Q: What density has been measured for Nd6Si4S17 (triclinic, calculated from X-ray cell)?
A: 4.104 g/cm³.

Q: What density has been measured for Mg(UO2)2(SiO3OH)2(H2O)6 (sklodowskite)?
A: 3.64 g/cm³.